Reported measurements

formula & method & saturation magnetostriction [10⁻⁶] \\
\hline
Fe (bcc, along [111], 298 K) & experiment & -21 \\
Fe3O4 (along [111], 293 K) & experiment & 78 \\